As measured, Na (heat of sublimation at 298 K, 298 K) is found to have a cohesive energy of 1.12 eV per atom. As measured, Y (heat of sublimation at 298 K, 298 K) is found to have a cohesive energy of 4.25 eV per atom. As measured, Sn (0 K) is found to have a cohesive energy of 3.12 eV per atom. As measured, ZrBr4 is found to have a cohesive energy of 3.75 eV per atom.